Values from experiment

Experiments find that ZnO (film, 1e+18 carriers per cm³, n-type, unintentionally doped, as-grown MBE film on a-plane sapphire, approximate, Hall, 298 K) has an electron mobility of 30 cm²/(V s).
Experiments find that SiC (P63mc, film, 2.3e+19 carriers per cm³, 6H, n-type, N-doped epilayer, Hall) has an electron mobility of 88 cm²/(V s).